## Cd(NO3)2(H2O)4 (Fdd2)
Lab-measured results
density: 2.46 g/cm³

## Mg1.4Fe0.6SiS4 (orthorhombic, X-ray density)
Lab-measured results
density: 2.715 g/cm³